The gap is 0 eV for chromium arsenide and 1.33 eV for CuPbAsS₃.